- Gd2Co7B3 (P6/mmm): saturation moment per atom (measured) 0.817 μB